Laboratory data

Researchers measured AuSb2 (298.15 K) and found that its formation enthalpy is -2.6 kcal/mol.
Researchers measured FeO (298 K) and found that its formation enthalpy is -65 kcal/mol.
When WO2Cl2 (298 K) is measured, the formation enthalpy is -186 kcal/mol.
Researchers measured TlOH (298 K) and found that its formation enthalpy is -57 kcal/mol.
When P4O10 (relative to white phosphorus, 298 K) is measured, the formation enthalpy is -720 kcal/mol.
Researchers measured U3Si2 (298 K) and found that its formation enthalpy is -41 kcal/mol.
When PuF3 (298 K) is measured, the formation enthalpy is -375 kcal/mol.
Researchers measured GeO2 (hexagonal, 298 K) and found that its formation enthalpy is -133 kcal/mol.
When KF (298 K) is measured, the formation enthalpy is -135 kcal/mol.
Researchers measured Al2O3 (alpha, 298 K) and found that its formation enthalpy is -400 kcal/mol.
When Sb4O5Cl2 (298 K) is measured, the formation enthalpy is -347 kcal/mol.
Researchers measured Hg(NO3)2(H2O)0.5 (298 K) and found that its formation enthalpy is -94 kcal/mol.
Researchers measured NaCN(H2O)0.5 (298 K) and found that its formation enthalpy is -56 kcal/mol.
Researchers measured Cs2Cr2O7 (298 K) and found that its formation enthalpy is -499 kcal/mol.
When Na2SO4 is measured, the formation enthalpy is -326 kcal/mol.
When LiF (Fm-3m, NaCl type, 298 K) is measured, the formation enthalpy is -147 kcal/mol.
When Ca3Al2(SiO4)3 (grossular, 298 K) is measured, the formation enthalpy is -1590 kcal/mol.
When Sb2O5 is measured, the formation enthalpy is -231 kcal/mol.
When MnCl2 (291 K) is measured, the formation enthalpy is -113 kcal/mol.
Researchers measured Rh2O3 (298 K) and found that its formation enthalpy is -92 kcal/mol.
When UO3 (γ, 298 K) is measured, the formation enthalpy is -294 kcal/mol.
When ICN (298 K) is measured, the formation enthalpy is 38 kcal/mol.
Researchers measured ThO2 (298 K) and found that its formation enthalpy is -292 kcal/mol.
When KO3 (298 K) is measured, the formation enthalpy is -62 kcal/mol.